Experimental results

composition	unit cell (lab-measured)
Tm2O2SO4 (powder)	a = 13.135 Å, b = 4.118 Å, c = 7.963 Å
K2Ca2(H2O)10Al6Si6O24 (willhendersonite, triclinic cell)	a = 9.206 Å, b = 9.216 Å, c = 9.5 Å
Bi5Sn	a = 4.54 Å, c = 11.87 Å
NaSrPO4 (P3, olgite)	a = 5.565 Å, c = 7.05 Å
NiFe2O4 (Fd-3m, spinel)	a = 8.325 Å
Ba2LiOsO6 (Fm-3m, double perovskite)	a = 8.105 Å
SiC (6H)	a = 3.06 Å, c = 15.18 Å
TlAlF4 (P4/mmm, TlAlF4 type)	a = 3.616 Å, c = 6.366 Å
RhP2 (arsenopyrite, 298 K)	a = 5.743 Å
Y2Ti2O7 (Fd-3m, pyrochlore, regression of lattice parameter data, value at 0 C, 273 K)	a = 10.093 Å
NH4Br (Pm-3m, B2 (CsCl type), phase stable below 411 K)	a = 4.06 Å
Fe3C (cementite)	a = 4.523 Å, b = 5.089 Å, c = 6.742 Å
ScCoGe (TiNiSi type)	a = 6.495 Å, b = 4 Å, c = 7.072 Å
Ag2Te (silver telluride II, cubic, Z = 4)	a = 6.585 Å
Ca5Si6O16(OH)2(H2O)2 (riversideite)	a = 11.12 Å, b = 18.6 Å, c = 7.32 Å
Na2Se (Fm-3m, C1)	a = 6.799 Å
La0.008U0.992Be13	a = 10.256 Å
UAl3C3 (P63/mmc)	a = 3.387 Å, c = 17.39 Å
CaSn (CrB type (Bf))	a = 4.821 Å, b = 11.52 Å, c = 4.349 Å
Pr2O2CO3 (P63/mmc)	a = 4.012 Å, c = 15.693 Å
Ba(Fe0.5Re0.5)O3 ((NH4)3FeF6 type)	a = 8.05 Å
Mn0.5Zn0.5Fe2O4 (Fd-3m, powder, spinel, nanocrystalline, nominal composition, secondary Fe2O3 phase present)	a = 8.424 Å
CuAl6(PO4)4(OH)8(H2O)4 (turquoise, triclinic)	a = 7.424 Å, b = 7.629 Å, c = 9.91 Å
V4O (tetragonal)	a = 2.94 Å